Measured properties

FeAsSe (arsenopyrite type, 298 K) by measurement -> monoclinic angle β 112.7 °
Ca2P6O17 by measurement -> monoclinic angle β 111.12 °